According to lab measurements, U (orthorhombic) has a work function of 3.63 eV. In the laboratory, Ta (Im-3m, bcc (A2)) shows a work function of 4.25 eV. In the laboratory, U shows a work function of 3.45 eV. In the laboratory, W (Richardson plot value with fitted A) shows a work function of 4.54 eV. In the laboratory, SnO2 (F-doped) shows a work function of 4.8 eV. According to lab measurements, SrB6 (extrapolated to 0 K; increases linearly with temperature) has a work function of 2.67 eV. In the laboratory, LaB6 ((111) face, 298 K) shows a work function of 3.3 eV. In the laboratory, C (monolayer, graphene, neutral graphene) shows a work function of 4.5 eV.